Ba3W2O9 (R-3c, powder, Cs3Tl2Cl9 type, terminal oxygen, for W-O) | experimental | bond length 1.82 Å
PtAs2 (pyrite type, for As-As, 298 K) | experimental | bond length 2.38 Å
AuBrSe (for Au-Br) | experimental | bond length 2.46 Å
YPt2Al3 (Cmmm, YPt2Al3 type, shortest Pt-Al distance, for Pt-Al) | experimental | bond length 2.533 Å